In the laboratory, Ir shows a melting point of 2440 °C. According to lab measurements, FeSi2 (high-temperature ζα) has a melting point of 1220 °C.